Laboratory data

| compound | melting point [°C], measured |
|---|---|
| NiTi (γ, congruent, at 44.9 wt% Ti) | 1310 |